Experiment gives LiYSiO4 (monoclinic, P21/b, unique axis c, gamma 113.40 deg) a unit cell of a = 5.368 Å, b = 10.806 Å, c = 6.195 Å.
Experiment gives C0.8N0.2Sr2CuO5.45 (powder, M-1201 type, tetragonal, nominal starting composition, high-pressure synthesis) a unit cell of a = 3.898 Å, c = 7.469 Å.
Experiments find that CoSe (NiAs type) has a unit cell of a = 3.621 Å, c = 5.289 Å.
Experiments find that CuIn0.929Ga0.071S2 (I-42d, film, chalcopyrite, electrodeposited, annealed, Ga fraction from EDX, In2O3 also present) has a unit cell of a = 5.502 Å, c = 11.04 Å.
Experiments find that U4O9 (I-43d) has a unit cell of a = 21.73 Å.
Experiment gives CdS a unit cell of a = 4.14 Å.
Experiment gives Mn0.783Ga0.217 (fct, quenched from 850 °C, 298 K) a unit cell of a = 3.76 Å, c = 3.7 Å.
Experiments find that Mg6Al2O9(H2O)13 (R-3m, meixnerite) has a unit cell of a = 3.046 Å, c = 22.93 Å.
Experiment gives Al6NaO9.5 (mullite type) a unit cell of a = 7.64 Å, b = 7.64 Å, c = 2.937 Å.
Experiments find that YBa2Cu3O6.72 (orthorhombic 123) has a unit cell of a = 3.824 Å, b = 3.887 Å, c = 11.657 Å.
Experiment gives Rh2As (β, Co2P type (C23)) a unit cell of a = 5.91 Å.
Experiment gives TbScO3 (orthorhombic) a unit cell of a = 5.45 Å, b = 5.72 Å, c = 7.91 Å.
Experiment gives Cd3Pb2(SeO3)4I2(H2O) (monoclinic) a unit cell of a = 11.2 Å, b = 5.439 Å, c = 16.649 Å.
Experiments find that Y0.5Pr0.5Ba2Cu3O7 (nominal oxygen content) has a unit cell of a = 3.84 Å, b = 3.895 Å, c = 11.675 Å.
Experiment gives InN (F-43m, zincblende) a unit cell of a = 4.974 Å.
Experiment gives MnFe1.5Cr0.5O4 (Fd-3m, spinel) a unit cell of a = 8.49 Å.
Experiment gives ZnO (P63mc, zincite) a unit cell of c = 5.176 Å.
Experiment gives Dy2S3 (I-43d, γ, Th3P4-defect structure) a unit cell of a = 8.292 Å.
Experiments find that NbC (cubic) has a unit cell of a = 4.47 Å.
Experiment gives K7Am6F31 (R-3, Na7Zr6F31 type) a unit cell of a = 14.938 Å, c = 10.293 Å.
Experiment gives CsCdInTe3 (monoclinic) a unit cell of a = 12.523 Å, c = 24.441 Å.
Experiment gives Be13Th (Fm-3c, D2_3) a unit cell of a = 10.42 Å.
Experiments find that Cs3Mo2(Mo2O)2(PO4)2(P2O7)4 has a unit cell of a = 9.511 Å, b = 14.232 Å, c = 6.437 Å.
Experiments find that Bi25FeO40 (powder, 10 h milled and sintered, in multiphase mixture) has a unit cell of a = 10.144 Å.